Measured properties

compound, source, density [g/cm³]
"MgFe2O4 (Fd-3m, spinel, high-temperature form)", measured, 4.5